Experimental results

## CaMn(CO3)2 (at 589 nm, kutnohorite, along c)
Measured results
refractive index: 1.535

## LiNbO3 (at 1600 nm, grown from stoichiometric melt, Li/Nb = 1.000, along c, 293 K)
Measured results
refractive index: 2.1361

## TaSi2 (P6222, at 193.7 nm, C40, in the basal plane)
Measured results
refractive index: 0.649

## Fe2SiO4 (Pnma, at 589 nm, fayalite, greatest principal value)
Measured results
refractive index: 1.875

## ZnGeAs2 (at 11500 nm, in the basal plane, 300 K)
Measured results
refractive index: 3.5604

## K2SeO4 (at 434 nm, orthorhombic, greatest principal value)
Measured results
refractive index: 1.5576

## CaMnMg2(H2O)8Fe2(OH)2(PO4)4 (P2/c, at 589 nm, jahnsite, greatest principal value)
Measured results
refractive index: 1.67

## RbCl (at 632.8 nm)
Measured results
refractive index: 1.49

## Al2O3 (film, sol-gel dip coating, visible)
Measured results
refractive index: 1.62

## AlN (at 225 nm, in the basal plane, 300 K)
Measured results
refractive index: 2.55

## ZnS (at 600 nm, hexagonal, in the basal plane)
Measured results
refractive index: 2.363

## Te (at 4000 nm, in the basal plane)
Measured results
refractive index: 4.9

## Ca5Si6O17(H2O)5 (at 589 nm, tobermorite, middle principal value)
Measured results
refractive index: 1.571

## Fe3(PO4)2(H2O)8 (C2/m, at 589 nm, vivianite, greatest principal value)
Measured results
refractive index: 1.633

## TeO2 (at 632.8 nm, tetragonal, along c, 293 K)
Measured results
refractive index: 2.4119

## Ca4Al2O6Cl2(H2O)10 (at 589 nm, hexagonal, along c)
Measured results
refractive index: 1.533

## AgCl (at 20500 nm)
Measured results
refractive index: 1.9

## (NH4)2Fe(SO4)2(H2O)6 (at 589 nm, middle principal value)
Measured results
refractive index: 1.4915

## Gd2O3 (film, at 550 nm)
Measured results
refractive index: 1.92

## SiO2 (quartz, visible, along c)
Measured results
refractive index: 1.553

## MnAl2Si2O6(OH)4 (at 589 nm, carpholite, single listed index)
Measured results
refractive index: 1.628

## BaF2
Measured results
refractive index: 1.48

## ZnAl2O4 (Fd-3m, at 589 nm, spinel, artificial)
Measured results
refractive index: 1.805

## CaFeSi2O6 (at 589 nm, hedenbergite, greatest principal value)
Measured results
refractive index: 1.746